## Na2PdCl4 (1s, for Na)
Experimental results
core-level binding energy: 1071.8 eV

## Al2O3 (Al 2p, catalyst support, used as internal standard, for Al)
Experimental results
core-level binding energy: 73.5 eV